Laboratory data

When TiO2 (P42/mnm, rutile, at 400 MHz, in the basal plane) is measured, the static permittivity is 89.

When Al2O3 (ceramic, at 1 MHz, 298 K) is measured, the static permittivity is 9.8.